Reported measurements

Measurements on CaLaTh(AsO4)3 (powder, monazite type) yield a unit cell of a = 6.883 Å, b = 7.07 Å, c = 6.674 Å.
By experiment, one obtains for Ti2B5 (P63/mmc, W2B5 type) a unit cell of a = 2.98 Å, c = 13.98 Å.
Measurements on LaOs4B4 (P42/n, NdCo4B4 type) yield a unit cell of a = 7.611 Å, c = 3.998 Å.
By experiment, one obtains for Ag0.81Ce3SnS7 (hexagonal, 530 K) a unit cell of a = 10.299 Å, c = 6.041 Å.
By experiment, one obtains for TiC (fcc) a unit cell of a = 4.32 Å.
Measurements on ZnIn2S4 (polytype XXIVb) yield a unit cell of a = 3.85 Å, c = 296.16 Å.
Measurements on Cr7C3 (P31c) yield a unit cell of a = 14.01 Å, c = 4.53 Å.
By experiment, one obtains for Cs2SO4 (orthorhombic) a unit cell of a = 10.905 Å, b = 8.215 Å, c = 6.231 Å.
Measurements on CeS (Fm-3m, NaCl type) yield a unit cell of a = 5.79 Å.
By experiment, one obtains for LiZnNbO4 (tetragonally distorted spinel) a unit cell of c = 8.402 Å.
Measurements on TmNiSn (TiNiSi type) yield a unit cell of a = 7 Å, b = 4.414 Å, c = 7.621 Å.
Measurements on (NH4)2NaBi(NO2)6 (J2_1 or related cubic structure) yield a unit cell of a = 11.01 Å.
Measurements on CsZnSmTe3 (orthorhombic, 153 K) yield a unit cell of a = 4.437 Å, b = 16.684 Å, c = 11.772 Å.
Measurements on Ba3BP3O12 (orthorhombic) yield a unit cell of c = 22.159 Å.
By experiment, one obtains for K3Bi (P63/mmc, Na3As type, low-temperature phase, below 673 K) a unit cell of c = 10.955 Å.
Measurements on BaMnO4 (barite type) yield a unit cell of a = 7.304 Å, b = 9.065 Å, c = 5.472 Å.
Measurements on Ga6Y (P4/nbm, Ga6Pu type) yield a unit cell of a = 5.947 Å, c = 7.549 Å.
By experiment, one obtains for Hg0.7Cr0.3Sr2CuO4.15 a unit cell of a = 3.845 Å, c = 8.683 Å.
Measurements on Li8Sn10O4S20(H2O)31 (triclinic, 173 K) yield a unit cell of a = 11.232 Å, b = 13.097 Å, c = 23.735 Å.
Measurements on RbBe2(BO3)F2 yield a unit cell of a = 7.695 Å, b = 4.441 Å, c = 7.087 Å.
Measurements on NaMn(H2O)2(BP2O8)(H2O) (hexagonal) yield a unit cell of a = 9.589 Å, c = 15.939 Å.
Measurements on Na8(Al6Si6O24)(SO4)(H2O) (nosean) yield a unit cell of a = 9.084 Å.
Measurements on Dy (hcp) yield a unit cell of a = 3.59 Å, c = 5.647 Å.
Measurements on Na8B12O20(OH)4 yield a unit cell of a = 8.709 Å, b = 11.917 Å, c = 9.468 Å.
Measurements on B (R-3m, α-rhombohedral) yield a unit cell of a = 4.908 Å, c = 12.567 Å.
Measurements on Na2Al2Si3O10(H2O)2 (natrolite) yield a unit cell of a = 18.325 Å, b = 18.653 Å, c = 6.601 Å.
By experiment, one obtains for CuZn (Pm-3m, β' (B2), stable below about 450 °C) a unit cell of a = 2.959 Å.
Measurements on SiO2 (β-quartz, 848 K) yield a unit cell of a = 4.999 Å, c = 5.459 Å.
Measurements on SmSF (P4/nmm, PbFCl type) yield a unit cell of c = 6.83 Å.
Measurements on Li2FeMn3O8 (Fd-3m, spinel) yield a unit cell of a = 8.251 Å.
Measurements on Co0.5Mg1.5TiO4 (Fd-3m, spinel) yield a unit cell of a = 8.443 Å.
By experiment, one obtains for Ni5W6C (η, cubic) a unit cell of a = 10.873 Å.